{"formula": "Cu12As4S13 (at 470 nm, tennantite)", "source": "lab-measured", "reflectance [%]": 31.5}
{"formula": "GaAs (at 10600 nm, crystalline, typical value, 298 K)", "source": "lab-measured", "reflectance [%]": 28}
{"formula": "Pd6.5Ag0.5Pb4 (P3121, at 589 nm, norilskite, Re' (partly extraordinary), natural mineral)", "source": "lab-measured", "reflectance [%]": 53.5}
{"formula": "FeS2 (pyrite, polished ore mineral, visible light, rounded)", "source": "lab-measured", "reflectance [%]": 54}
{"formula": "ZrO2 (at 589 nm, baddeleyite, maximum of anisotropic reflectance)", "source": "lab-measured", "reflectance [%]": 13.8}
{"formula": "Cu6SnWS8 (at 400 nm, kiddcreekite)", "source": "lab-measured", "reflectance [%]": 22.7}
{"formula": "CoFe2O4 (Fd-3m, at 780 nm, spinel)", "source": "lab-measured", "reflectance [%]": 21}
{"formula": "Fe (Im-3m, at 400 nm, bcc, native iron mineral, polished section)", "source": "lab-measured", "reflectance [%]": 51.3}
{"formula": "Sn (I41/amd, at 400 nm, tetragonal, R2, lower of two polarisations)", "source": "lab-measured", "reflectance [%]": 72.7}
{"formula": "HgS (P3121, cinnabar)", "source": "lab-measured", "reflectance [%]": 25}
{"formula": "Mn7SiO12 (I41/acd, at 465 nm, braunite, polished section, along c)", "source": "lab-measured", "reflectance [%]": 21.7}
{"formula": "SiO2 (quartz, ore microscopy, visible light)", "source": "lab-measured", "reflectance [%]": 4.5}
{"formula": "Si (at 206.6 nm)", "source": "lab-measured", "reflectance [%]": 67.7}
{"formula": "Au (at 700 nm)", "source": "lab-measured", "reflectance [%]": 93}
{"formula": "AgBi3S5 (pavonite, visible)", "source": "lab-measured", "reflectance [%]": 42}
{"formula": "Cu (at 560 nm)", "source": "lab-measured", "reflectance [%]": 57.5}
{"formula": "Au (film, at 700 nm, freshly evaporated mirror coating, 293 K)", "source": "lab-measured", "reflectance [%]": 95}
{"formula": "Cu (at 193 nm)", "source": "lab-measured", "reflectance [%]": 33.6}
{"formula": "InP (at 12390 nm)", "source": "lab-measured", "reflectance [%]": 25}
{"formula": "Ag (at 250 nm)", "source": "lab-measured", "reflectance [%]": 30}
{"formula": "Fe3O4 (Fd-3m, at 546 nm, magnetite)", "source": "lab-measured", "reflectance [%]": 20}
{"formula": "Al (at 600 nm, 25 deg incidence, bright metal surface, 298 K)", "source": "lab-measured", "reflectance [%]": 89}
{"formula": "TiO2 (P42/mnm, at 700 nm, rutile, minimum)", "source": "lab-measured", "reflectance [%]": 19}
{"formula": "AsS (P21/c, at 400 nm, realgar, polished section)", "source": "lab-measured", "reflectance [%]": 23.3}
{"formula": "Be (at 413.3 nm, 298 K)", "source": "lab-measured", "reflectance [%]": 53.7}
{"formula": "Pb6Sn2FeSb2S14 (at 656 nm, potosiite, R2, maximum of bireflectance)", "source": "lab-measured", "reflectance [%]": 34.5}
{"formula": "Mg (at 589 nm, derived from measured n and k)", "source": "lab-measured", "reflectance [%]": 93}
{"formula": "Zn (at 630 nm, along c)", "source": "lab-measured", "reflectance [%]": 82}
{"formula": "Cu (at 1060 nm)", "source": "lab-measured", "reflectance [%]": 97}
{"formula": "CoAs3 (Im-3, at 700 nm, skutterudite, natural mineral, polished section)", "source": "lab-measured", "reflectance [%]": 52.7}
{"formula": "Li (at 1181 nm)", "source": "lab-measured", "reflectance [%]": 94.6}
{"formula": "Te (polycrystal, at 589 nm, native tellurium, polished section, in air)", "source": "lab-measured", "reflectance [%]": 62.48}